SiC (F-43m, 3C, acceptor, for Al, 300 K) was studied experimentally, and its defect level above the valence band equals 0.26 eV.
Si (bistable, second of two listed levels, for interstitial Cu-substitutional Au pair) was studied experimentally, and its defect level above the valence band equals 0.32 eV.
Al0.12Ga0.88N (film, acceptor, activation energy at 3e18 cm-3 Mg acceptors, before irradiation, for Mg) was studied experimentally, and its defect level above the valence band equals 0.17 eV.
Si (acceptor, for Hg) was studied experimentally, and its defect level above the valence band equals 0.76 eV.
Si (donor, for Ag) was studied experimentally, and its defect level above the valence band equals 0.34 eV.
As measured, CdTe (film, acceptor, V_Cd-Cl_Te, CdCl2 and Cu treated polycrystalline film in cell, for Cd vacancy-Cl complex (A-center)) is found to have a defect level above the valence band of 0.14 eV.
As measured, Ge (acceptor, lower of two levels, for Ni) is found to have a defect level above the valence band of 0.22 eV.
As measured, Si (donor, 0/+ transition, for vacancy) is found to have a defect level above the valence band of 0.05 eV.
As measured, InP (for Mn) is found to have a defect level above the valence band of 0.27 eV.
GaAs (deep acceptor, for Cu) was studied experimentally, and its defect level above the valence band equals 0.18 eV.
Si (deep level of multiply occupiable impurity, for Cu) was studied experimentally, and its defect level above the valence band equals 0.24 eV.
GaAs (acceptor, shallow, for Be) was studied experimentally, and its defect level above the valence band equals 0.028 eV.
Si (for cobalt-hydrogen complex CoH2) was studied experimentally, and its defect level above the valence band equals 0.09 eV.
As measured, SiC (P63mc, 6H, acceptor, for V) is found to have a defect level above the valence band of 2.4 eV.
As measured, Ge (acceptor, for substitutional Cu-interstitial Cu pair) is found to have a defect level above the valence band of 0.09 eV.
As measured, CdTe (Ge2+/3+ level, approximate value, for Ge) is found to have a defect level above the valence band of 0.6 eV.
As measured, Si (donor or acceptor nature not identified, for Co) is found to have a defect level above the valence band of 0.44 eV.
Si (p-type, 1.5 MeV electron irradiation at 80 K, after warming to room temperature, for divacancy) was studied experimentally, and its defect level above the valence band equals 0.21 eV.
SiC (4H, acceptor, for Ga) was studied experimentally, and its defect level above the valence band equals 0.3 eV.
GaP (acceptor, one of two levels, for Co) was studied experimentally, and its defect level above the valence band equals 0.41 eV.
GaAs (acceptor, for Li) was studied experimentally, and its defect level above the valence band equals 0.044 eV.
CdTe (acceptor, singly charged V_Cd-, Cl-doped sample, for Cd vacancy) was studied experimentally, and its defect level above the valence band equals 0.07 eV.
As measured, Si (interstitial, for V) is found to have a defect level above the valence band of 0.36 eV.
Ag2Ga2SiS6 (acceptor, from extrinsic photoconductivity maximum, for cation vacancy) was studied experimentally, and its defect level above the valence band equals 0.75 eV.
As measured, GaAs (acceptor, hole trap activation energy, Fe-doped LPE and as-grown MBE material, for Fe) is found to have a defect level above the valence band of 0.52 eV.
Si (bistable defect, one of two levels, for Au-Ni pair) was studied experimentally, and its defect level above the valence band equals 0.48 eV.
As measured, GaN (deep acceptor, for Ga vacancy) is found to have a defect level above the valence band of 0.87 eV.
Si (substitutional Mn, single donor (0/+), for Mn) was studied experimentally, and its defect level above the valence band equals 0.39 eV.
Si (acceptor (-/0), activation enthalpy, p-type, for NiH3 complex) was studied experimentally, and its defect level above the valence band equals 0.46 eV.
As measured, Si (hole trap, Fe-related, slow cooled, float-zone, for Fe) is found to have a defect level above the valence band of 0.23 eV.
As measured, GaN (acceptor, approximate, from broad PL band assuming conduction band to acceptor recombination, for Cd) is found to have a defect level above the valence band of 0.5 eV.
Si (donor, 0/+, interstitial, for Fe) was studied experimentally, and its defect level above the valence band equals 0.385 eV.